Measured properties

As measured, Si (from low-temperature measurements, light holes) is found to have a hole mass of 0.16 m_e. As measured, PbTe (longitudinal, 0 K) is found to have a hole mass of 0.31 m_e. HgTe (heavy hole, along [011]) was studied experimentally, and its hole mass equals 0.45 m_e. Si (heavy holes) was studied experimentally, and its hole mass equals 0.46 m_e. As measured, GaN (P63mc, wurtzite, light holes, 300 K) is found to have a hole mass of 0.3 m_e. PbTe (band curvature mass of one valley, transverse, 298 K) was studied experimentally, and its hole mass equals 0.02 m_e. Ge (Fd-3m, diamond, density-of-states, heavy and light bands combined) was studied experimentally, and its hole mass equals 0.37 m_e. As measured, P (black phosphorus, orthorhombic, along zigzag) is found to have a hole mass of 0.65 m_e. ZnS (P63mc, wurtzite, A valence band, along c) was studied experimentally, and its hole mass equals 1.4 m_e. CdTe (heavy hole, along [111]) was studied experimentally, and its hole mass equals 0.84 m_e. As measured, PbSe (rock salt) is found to have a hole mass of 0.08 m_e. GaAs (split-off, low temperature) was studied experimentally, and its hole mass equals 0.15 m_e. MnTe (hexagonal, p-type, low resistivity, in the basal plane, 80 K) was studied experimentally, and its hole mass equals 0.25 m_e. As measured, Si (Fd-3m, diamond cubic, approximate) is found to have a hole mass of 0.39 m_e. Te (B parallel to c, approximate, in the basal plane, 77 K) was studied experimentally, and its hole mass equals 0.15 m_e. As measured, GaSb (F-43m, zincblende, heavy holes) is found to have a hole mass of 0.35 m_e. CdTe (F-43m, zincblende, 77 K) was studied experimentally, and its hole mass equals 0.66 m_e. As measured, Si (averaged effective mass) is found to have a hole mass of 0.5 m_e. As measured, InP (light holes, 110 K) is found to have a hole mass of 0.12 m_e. AgBr (transverse, 4.2 K) was studied experimentally, and its hole mass equals 0.79 m_e. CdSb (lightly doped, 300 K) was studied experimentally, and its hole mass equals 0.1 m_e. As measured, GaN (density-of-states) is found to have a hole mass of 0.6 m_e. Ga0.47In0.53As (300 K) was studied experimentally, and its hole mass equals 0.5 m_e. GaP (cubic) was studied experimentally, and its hole mass equals 0.6 m_e. As measured, Ag2Te (β, cubic) is found to have a hole mass of 1.5 m_e. As measured, Ge (split-off) is found to have a hole mass of 0.09 m_e. As measured, Ge (light holes, 4 K) is found to have a hole mass of 0.04 m_e. As measured, Mg2Sn is found to have a hole mass of 1.3 m_e. As measured, Si (diamond, density-of-states, 4 K) is found to have a hole mass of 0.59 m_e. Bi2Te3 (R-3m, trigonal) was studied experimentally, and its hole mass equals 0.24 m_e. InSb (F-43m, zincblende, average over directions, heavy holes) was studied experimentally, and its hole mass equals 0.4 m_e. Ag2Te (Fm-3m, β) was studied experimentally, and its hole mass equals 1.5 m_e.